Task: give the experimental result for Te (tabulated as atomization energy of the element).
Answer: cohesive energy 47 kcal/mol

Task: give the experimental result for NaCl (six-coordinate structure).
Answer: cohesive energy 153 kcal/mol

Q: What cohesive energy has been measured for Cu (heat of sublimation)?
A: 81 kcal/mol.

Task: give the experimental result for Au (sublimation energy to atomic vapour).
Answer: cohesive energy 82.29 kcal/mol

Task: give the experimental result for Yb (enthalpy of atomization at 300 K, 300 K).
Answer: cohesive energy 40 kcal/mol

Q: What cohesive energy has been measured for Sm (enthalpy of formation of gaseous atoms at 298 K, 298 K)?
A: 49.4 kcal/mol.

Task: give the experimental result for Gd (heat of sublimation at 298 K, 298 K).
Answer: cohesive energy 95.75 kcal/mol

Task: give the experimental result for Ti (heat of atomization).
Answer: cohesive energy 112.5 kcal/mol